Reported measurements

[measured] UNi0.7Fe0.3AlH0.8: Curie temperature = 90 K
[measured] MnV2O4 (spinel): Curie temperature = 56 K
[measured] NaFeO2 (β): Curie temperature = 723 K
[measured] SmCo1.4Cu3.6 (annealed at 1020 C for 10 min): Curie temperature = 225 K
[measured] NiMnF6: Curie temperature = 39 K
[measured] Dy0.75Ho0.25: Curie temperature = 50 K
[measured] Ni80Pd20 (polycrystal): Curie temperature = 575 K
[measured] Ni50Mn35.5In14.5 (Fm-3m, polycrystal, L2_1 austenite, ribbon annealed 10 min at 1123 K): Curie temperature = 302 K
[measured] In0.88Mn0.12As (approximate value and composition): Curie temperature = 90 K
[measured] Au2Mn0.9Cr0.1 (I4/mmm, polycrystal, CaC2 type, helical below about 230 K, ferromagnetic above): Curie temperature = 330 K
[measured] CuNMn3 (first order tetragonal-cubic transition): Curie temperature = 143 K
[measured] Dy0.55Er0.45Al2: Curie temperature = 41 K
[measured] Ho3Al2 (polycrystal, essentially antiferromagnetic below 11 K): Curie temperature = 33 K
[measured] Dy (ferromagnetic to antiferromagnetic transition): Curie temperature = 85 K
[measured] Cu0.35Mn0.65Fe2O4: Curie temperature = 592 K
[measured] Ca2FeReO6 (P21/c, double perovskite): Curie temperature = 525 K
[measured] Ni49.0Mn29.6Ga21.4: Curie temperature = 369 K
[measured] Ni1.6MnSb (CaF2 type): Curie temperature = 470 K
[measured] SmCoNi4 (approximate): Curie temperature = 120 K
[measured] La0.7Ca0.3MnO3 (film, single-crystal epitaxial film on LaAlO3): Curie temperature = 225 K
[measured] La1.2Sr1.8Mn2O7 (bilayer): Curie temperature = 126 K
[measured] Na2CoFeF7 (weberite type): Curie temperature = 80 K
[measured] Fe0.7Si0.3 (amorphous): Curie temperature = 580 K
[measured] Dy (P63/mmc, hcp, first-order transition from spiral to ferromagnetic): Curie temperature = 87 K
[measured] Er0.4Pr1.6Co13Mn4 (R-3m, Th2Zn17 type): Curie temperature = 586 K
[measured] GdCo5 (P6/mmm, CaCu5 type): Curie temperature = 1010 K
[measured] Co2TiO4 (Fd-3m, ceramic, spinel): Curie temperature = 53 K
[measured] Dy (ferromagnet to helical antiferromagnet transition): Curie temperature = 85 K
[measured] LaKMnMoO6 (polycrystal, double perovskite): Curie temperature = 185 K
[measured] GdMn2Ge2 (I4/mmm, ThCr2Si2 type, first-order transition from antiferromagnetic to collinear ferrimagnetic): Curie temperature = 95 K
[measured] Fe2Mo(CN)7(H2O)8: Curie temperature = 65 K
[measured] Pt0.98Co0.02 (polycrystal, magnetic ordering temperature, approximate): Curie temperature = 24 K